Values from experiment

Q: What thermal conductivity has been measured for TiC (ceramic, sintered, 98% TiC, 3-10% porosity, 373 K)?
A: 33 W/(m K).

Q: What thermal conductivity has been measured for Mo (800 K)?
A: 118 W/(m K).

Task: give the experimental result for Y (rod specimen, longitudinal, 811 K).
Answer: thermal conductivity 20 W/(m K)

Task: give the experimental result for W (approximate).
Answer: thermal conductivity 170 W/(m K)

Task: give the experimental result for ZrB2 (ceramic, reaction-processed, temperature not clearly stated).
Answer: thermal conductivity 110 W/(m K)

Q: What thermal conductivity has been measured for Si (Fd-3m, diamond, 400 K)?
A: 105 W/(m K).

Q: What thermal conductivity has been measured for Al2Si4O10(OH)2 (pyrophyllite, parallel to cleavage plane, average, in the basal plane)?
A: 6.2 W/(m K).

Q: What thermal conductivity has been measured for SnSe (polycrystal, lattice part, Na-doped, oxide removed by Ar/H2 reduction, 783 K)?
A: 0.07 W/(m K).

Task: give the experimental result for MgAl2O4 (Fd-3m, spinel, 422 K).
Answer: thermal conductivity 9.5 W/(m K)

Task: give the experimental result for Zn (hcp).
Answer: thermal conductivity 120 W/(m K)

Task: give the experimental result for SiC (673 K).
Answer: thermal conductivity 25 W/(m K)

Q: What thermal conductivity has been measured for Al2O3 (ceramic, typical engineering ceramic)?
A: 20 W/(m K).